Laboratory data

Tb2O2Bi (I4/mmm, powder, ThCr2Si2 type) by measurement -> Néel temperature 11.1 K
TmMnO3 (hexagonal) by measurement -> Néel temperature 84 K
FeCl2(H2O)4 by measurement -> Néel temperature 1.097 K
NdTe (Fm-3m, NaCl type) by measurement -> Néel temperature 10.2 K
MnTe2 (Pa-3, pyrite) by measurement -> Néel temperature 87 K
CdCr2O4 (spinel) by measurement -> Néel temperature 7.8 K
FeCl2 (layered hexagonal) by measurement -> Néel temperature 24 K
NdCu2In (Fm-3m, L2_1 (Heusler)) by measurement -> Néel temperature 2 K
Fe2O3 (R-3c, hematite (α)) by measurement -> Néel temperature 950 K
Cu(NH3)4SO4(H2O) (three-dimensional ordering) by measurement -> Néel temperature 0.37 K
Sr1.8Ca1.2Ru2O7 by measurement -> Néel temperature 30 K
Mn11Si19 (tetragonal) by measurement -> Néel temperature 42 K
Tb by measurement -> Néel temperature 228 K
NaCa2Co2V3O12 (Ia-3d, garnet) by measurement -> Néel temperature 8.1 K
GdRu2Al10 by measurement -> Néel temperature 17.5 K
CrSBr (exfoliated 6-layer flake) by measurement -> Néel temperature 137.9 K
MnS (α) by measurement -> Néel temperature 150 K
NaMnF3 by measurement -> Néel temperature 66.3 K
BaNiF4 (BaMnF4 type, antiferromagnetic order below this temperature) by measurement -> Néel temperature 70 K
BiCr0.7Ga0.3O3 (powder, monoclinic) by measurement -> Néel temperature 63 K
LaVO3 (perovskite) by measurement -> Néel temperature 150 K
Pr2CuO4 (tetragonal) by measurement -> Néel temperature 284 K
BaFe2As2 (ThCr2Si2 type, approximate, Fe sublattice ordering) by measurement -> Néel temperature 133 K
TmNi2B2C by measurement -> Néel temperature 1.52 K
GdBa2Cu3O7 (oxygen content 7-delta) by measurement -> Néel temperature 2.2 K
TmMnO3 (perovskite, onset of spin density wave order) by measurement -> Néel temperature 42 K
FeO(OH) (C2/m, akaganeite (beta)) by measurement -> Néel temperature 290 K
TbFeO3 (Fe sublattice, weak ferromagnetic canting) by measurement -> Néel temperature 651 K
La1.5Ca0.5Co0.97Fe0.03O4 (nominal composition) by measurement -> Néel temperature 45 K
Mn3GaC by measurement -> Néel temperature 164 K
Ho3Al5O12 (Ia-3d, garnet) by measurement -> Néel temperature 0.95 K
GdAu (in 19.3 kOe field) by measurement -> Néel temperature 31 K